Values from experiment

composition, source, bond length [Å]
"CrF2 (short bonds of Jahn-Teller distorted octahedron, for Cr-F)", lab-measured, 2
"Nd2Si2O7 (P212121, orthorhombic P212121, shortest bond, Si(1) site, for Si-O)", lab-measured, 1.59